Measured properties

Nd2(MoO4)3 (tetragonal, 291 K) by measurement -> density 5.14 g/cm³
Na (initial density of shock samples) by measurement -> density 0.968 g/cm³
Ca3(PO4)2 (P21/c, α) by measurement -> density 2.86 g/cm³
Zn (hcp, 298 K) by measurement -> density 7.1 g/cm³
Na2SeO4 (290 K) by measurement -> density 3.21 g/cm³
Co (hexagonal) by measurement -> density 8.92 g/cm³
Fe3O4 (Fd-3m, magnetite, inverse spinel, theoretical density, printed as relative density) by measurement -> density 5.2 g/cm³
Cu (290 K) by measurement -> density 8.9487 g/cm³
Mn (at STP) by measurement -> density 7.43 g/cm³
Co3O4 by measurement -> density 6.11 g/cm³
CuFeS1.90 (chalcopyrite, tetragonal, 298 K) by measurement -> density 4.088 g/cm³
Bi0.95Lu0.05FeO3 (ceramic, rhombohedral perovskite, X-ray density, nominal composition) by measurement -> density 8.34 g/cm³
Fe2Al5 by measurement -> density 3.963 g/cm³
Co (cast, highest observed) by measurement -> density 8.87 g/cm³
Mo (bcc, 293 K) by measurement -> density 10.21 g/cm³
Mg0.88Fe0.12Al2(PO4)2(OH)2 (lazulite, natural mineral, Mg:Fe from its analysis) by measurement -> density 3.118 g/cm³